| Crystal | E_g (eV) |
|---|---|
| CrOCl | 2.8 |
| Cr2S3 | 0.9 |
| Cr7C3 | 0 |
| Cr2O3 | 3.4 |